Some typical values of the band-gap energy are 0.34 eV for Ru2Ge3 (high-temperature) and 1.2 eV for RuSb2Te.